NiIn2S4 (Fd-3m, spinel) by measurement -> unit cell a = 10.464 Å
CaAl(PO4)(OH)2(H2O) (foggite, orthorhombic) by measurement -> unit cell b = 21.334 Å
Cs2CuCl4 by measurement -> unit cell a = 9.719 Å, b = 7.658 Å, c = 12.358 Å
KDy2Cl7 (monoclinic, unconventional setting P112_1/a) by measurement -> unit cell a = 12.739 Å, b = 6.881 Å, c = 12.621 Å
KBi6.33S10 by measurement -> unit cell a = 24.05 Å, b = 4.1 Å, c = 19.44 Å
Ca0.8Sr0.2AlSiN3 (orthorhombic) by measurement -> unit cell b = 5.667 Å
CrB (Bf CrB type) by measurement -> unit cell a = 2.97 Å, b = 7.86 Å, c = 2.93 Å
Cs2NaBi(NO2)6 by measurement -> unit cell a = 11.15 Å
PrCo12B6 (R-3m, SrNi12B6 type, 298 K) by measurement -> unit cell a = 9.485 Å
CuP2 by measurement -> unit cell a = 5.802 Å, b = 4.807 Å, c = 7.525 Å
NbO (stoichiometric NbO1.000, 298 K) by measurement -> unit cell a = 4.211 Å
Fe2B (tetragonal) by measurement -> unit cell c = 4.24 Å